In the laboratory, Bi0.88Sb0.12 (approximate, claimed maximum gap of the alloy series) shows a band gap of 0.01 eV.
According to lab measurements, CaB6 has a band gap of 1.0 eV.
In the laboratory, AlN shows a band gap of 6.03 eV.
According to lab measurements, KCl (Fm-3m, rock-salt, approximate) has a band gap of 8.5 eV.
According to lab measurements, HgI2 has a band gap of 2.2 eV.
According to lab measurements, CdS (hexagonal, bulk, approximate value) has a band gap of 2.5 eV.
According to lab measurements, CdS (P63mc, wurtzite, 300 K) has a band gap of 2.48 eV.
In the laboratory, Hg0.8Cd0.2Te (F-43m, zincblende, direct, 300 K) shows a band gap of 0.17 eV.